Experiments find that SiC (ceramic, high-resistivity insulating ceramic, 298 to 673 K) has a linear thermal expansion coefficient of 3.7 10⁻⁶/K. Experiments find that Au (fcc, 800 K) has a linear thermal expansion coefficient of 16 10⁻⁶/K. Experiment gives BaNdCo1.4Fe0.6O6 (double perovskite, oxygen-deficient (O6-delta), high-temperature range, may include chemical expansion, 623 to 1273 K) a linear thermal expansion coefficient of 22 10⁻⁶/K. Experiments find that TiB2 (298 K) has a linear thermal expansion coefficient of 4.3 10⁻⁶/K. Experiment gives Cr2AlC (along c) a linear thermal expansion coefficient of 12 10⁻⁶/K. Experiments find that Al3Fe (700 K) has a linear thermal expansion coefficient of 17 10⁻⁶/K. Experiment gives Pt0.798Ir0.202 (20 wt% Ir, 273 to 1273 K) a linear thermal expansion coefficient of 9.6 10⁻⁶/K. Experiments find that Mn3Zn0.41Ag0.41N (antiferromagnetic phase, below 220 K) has a linear thermal expansion coefficient of 2.3 10⁻⁶/K. Experiment gives Zn (P63/mmc, hcp, 273 to 373 K) a linear thermal expansion coefficient of 26 10⁻⁶/K. Experiment gives TiO2 (I41/amd, anatase, along a, 1173 K) a linear thermal expansion coefficient of 5.3 10⁻⁶/K. Experiments find that UO2 (Fm-3m, fluorite, 298 to 1273 K) has a linear thermal expansion coefficient of 11 10⁻⁶/K. Experiments find that Ag0.81In0.14Cd0.05 (15 mass% In, 5 mass% Cd, 298 K) has a linear thermal expansion coefficient of 22 10⁻⁶/K. Experiments find that Ti (573 K) has a linear thermal expansion coefficient of 8.9 10⁻⁶/K. Experiment gives H2O (ice) a linear thermal expansion coefficient of 51 10⁻⁶/K. Experiments find that Pu (ε, bcc, high-temperature phase) has a linear thermal expansion coefficient of 36 10⁻⁶/K. Experiments find that KBr (Fm-3m, rocksalt, 117 K) has a linear thermal expansion coefficient of 32 10⁻⁶/K. Experiments find that SiO2 (amorphous, fused silica, 473 to 973 K) has a linear thermal expansion coefficient of 0.6 10⁻⁶/K. Experiment gives B4C (293 K) a linear thermal expansion coefficient of 4.8 10⁻⁶/K. Experiments find that In (in the basal plane, 10 K) has a linear thermal expansion coefficient of 0.94 10⁻⁶/K. Experiment gives SiC (P63mc, 6H) a linear thermal expansion coefficient of 4.2 10⁻⁶/K. Experiments find that Al6Si2O13 (ceramic, mullite, pressed and sintered, 294 to 373 K) has a linear thermal expansion coefficient of 5 10⁻⁶/K. Experiment gives BeO (ceramic, 800 K) a linear thermal expansion coefficient of 9.5 10⁻⁶/K. Experiments find that Ti (P63/mmc, α, hexagonal close-packed, along c, 298 to 673 K) has a linear thermal expansion coefficient of 5.7 10⁻⁶/K. Experiment gives Si3N4 (300 K) a linear thermal expansion coefficient of 2.8 10⁻⁶/K.